Reported measurements

PbO | experimental | band gap 2.76 eV
SnO2 (P42/mnm, rutile, direct, dipole-forbidden, exciton series limit, exciton absorption series, 1.3 K) | experimental | band gap 3.6 eV
ZnS (bulk) | experimental | band gap 3.64 eV
Ba3(B3O6)2 (β, indirect, optical absorption edge, 298 K) | experimental | band gap 6.24 eV